## SiO2 (amorphous, film, from ion drift mobility, thermal oxide, for Li)
Experimental results
activation energy of ionic conduction: 0.47 eV

## Th0.98Ca0.02O1.98 (ceramic, fluorite, total conductivity in air, above 1100 C, for O)
Experimental results
activation energy of ionic conduction: 1.1 eV

## AgPS3 (amorphous, glass, dc conductivity, for Ag)
Experimental results
activation energy of ionic conduction: 0.41 eV

## Ce0.8Sm0.2O1.9 (ceramic, total conductivity in air, oxygen content nominal, for O, 873 to 1173 K)
Experimental results
activation energy of ionic conduction: 1.1 eV

## (ZrO2)0.922(Sc2O3)0.078 (for O, 1123 to 1273 K)
Experimental results
activation energy of ionic conduction: 0.78 eV

## NaCo2As3O10 (for Na, 433 to 683 K)
Experimental results
activation energy of ionic conduction: 0.48 eV

## (Sm2O3)0.1(ZrO2)0.9 (for O)
Experimental results
activation energy of ionic conduction: 0.95 eV

## LiF (from sigma*T fit, low-temperature region, 613 to 813 K)
Experimental results
activation energy of ionic conduction: 0.7 eV

## Li10Si0.3Sn0.7P2S12 (for Li)
Experimental results
activation energy of ionic conduction: 0.29 eV

## Ce0.8Y0.18Sr0.02O2 (ceramic, total conductivity, oxygen-deficient O2-delta, for O)
Experimental results
activation energy of ionic conduction: 0.89 eV

## SiO2 (amorphous, film, from drift mobility of impurity ions in thermal oxide, for Cu)
Experimental results
activation energy of ionic conduction: 0.93 eV

## K2Sb4O11 (for K)
Experimental results
activation energy of ionic conduction: 0.4 eV

## Bi2O3 (δ, fast-ion phase, near 800 C, for O)
Experimental results
activation energy of ionic conduction: 0.47 eV

## Na3Zr2Si2PO12 (R-3c, rhombohedral NASICON, above transition near 147 C, for Na)
Experimental results
activation energy of ionic conduction: 0.21 eV

## La0.95Tb0.05NbO4 (I41/a, ceramic, tetragonal scheelite, total conductivity (grain plus grain boundary), wet air, above 500 C, from ln(sigma T), for H)
Experimental results
activation energy of ionic conduction: 0.56 eV

## NaCl (Fm-3m, NaCl structure, from conductivity times T, 793 to 993 K)
Experimental results
activation energy of ionic conduction: 1.9 eV

## Li0.45La0.48TiO3 (amorphous, film, PLD film, 0.56 um thick, for Li)
Experimental results
activation energy of ionic conduction: 0.35 eV

## N2H6SO4 (for H)
Experimental results
activation energy of ionic conduction: 0.23 eV

## AgI (for Ag, 473 K)
Experimental results
activation energy of ionic conduction: 0.1 eV

## Th0.95Ce0.05O2 (reduction regime, conductivity varying as pO2^-1/6, includes vacancy formation by Ce reduction, for O)
Experimental results
activation energy of ionic conduction: 2.4 eV

## Ag2Se (polycrystal, β, ionic part of conductivity, for Ag, 373 to 403 K)
Experimental results
activation energy of ionic conduction: 0.39 eV

## CsCl (α, 753 to 883 K)
Experimental results
activation energy of ionic conduction: 1.7 eV